Laboratory data

Sn (293 K) by measurement -> resistivity 10.9 μΩ cm